formula	linear thermal expansion coefficient (experimental) [10⁻⁶/K]
Pa (298 K)	11.2
Fe (Im-3m, polycrystal, bcc, high-purity vacuum-melted iron, 293 to 533 K)	12.55
LiNbO3 (along c, 100 K)	1
ZnO (in the basal plane, 300 K)	4.75